As measured, ZnCl2 (I-42d, α) is found to have a density of 2.91 g/cm³. As measured, Rh3Pb2Se2 (calculated from X-ray cell) is found to have a density of 10.76 g/cm³. Na0.667Ni0.33Mn0.67O2 (P2, theoretical (crystallographic) density) was studied experimentally, and its density equals 4.26 g/cm³. As measured, CuP2 (monoclinic crystals) is found to have a density of 4.2 g/cm³. As measured, Li (99.3% 6Li isotope, 293 K) is found to have a density of 0.46 g/cm³. BN (cubic, theoretical (X-ray) density) was studied experimentally, and its density equals 3.45 g/cm³. As measured, Pd (Fm-3m, fcc, 293 K) is found to have a density of 12 g/cm³. Yb2Fe17 (P63/mmc, Th2Ni17 type, X-ray density) was studied experimentally, and its density equals 8.508 g/cm³. As measured, Mg3(Si2O5)(OH)4 (antigorite) is found to have a density of 2.65 g/cm³. ZrC (theoretical density) was studied experimentally, and its density equals 6.56 g/cm³. As measured, Al(OH)3 (powder, given as relative density) is found to have a density of 2.4 g/cm³. SiC (α, whiskers) was studied experimentally, and its density equals 3.21 g/cm³. As measured, SiC (theoretical (full) density) is found to have a density of 3.21 g/cm³. PuGa3 (P63/mmc, Ni3Sn type) was studied experimentally, and its density equals 9.48 g/cm³. Ca3MgAl4O10 was studied experimentally, and its density equals 2.96 g/cm³. CaYb2S4 (orthorhombic) was studied experimentally, and its density equals 5.37 g/cm³. LiOH (298 K) was studied experimentally, and its density equals 1.45 g/cm³. Al2O3(H2O)3 (specific gravity, 293 K) was studied experimentally, and its density equals 2.42 g/cm³. As measured, Ni (Fm-3m, fcc) is found to have a density of 8.83 g/cm³. CaZr0.985Ti0.015O3 (theoretical density from X-rays) was studied experimentally, and its density equals 4.66 g/cm³. Fe0.768Mg0.232SO4(H2O)7 (monoclinic, 293.65 K) was studied experimentally, and its density equals 1.847 g/cm³. As measured, Gd2(MoO4)3 is found to have a density of 4.58 g/cm³. FeS2 (Pnnm, marcasite, printed as specific gravity) was studied experimentally, and its density equals 4.89 g/cm³. AlSb (373 K) was studied experimentally, and its density equals 4.258 g/cm³. Se (amorphous) was studied experimentally, and its density equals 4.3 g/cm³. As measured, Mg0.5AlB14 (Imma, MgAlB14 type, orthorhombic) is found to have a density of 2.6 g/cm³. Ca3(PO4)2 (ceramic, β (whitlockite), sintered, >99.7%) was studied experimentally, and its density equals 3.07 g/cm³. Al2O3 (ceramic, purity >96%) was studied experimentally, and its density equals 3.98 g/cm³. Cu2SnTe3 (tetragonal, calculated from X-ray cell) was studied experimentally, and its density equals 6.27 g/cm³. BiF3 (cubic) was studied experimentally, and its density equals 8.75 g/cm³. Ga(H2O)6(NO3)3(H2O)3 (monoclinic, calculated from X-ray cell) was studied experimentally, and its density equals 1.886 g/cm³. As measured, H2O (ice, ice at its melting point) is found to have a density of 0.917 g/cm³.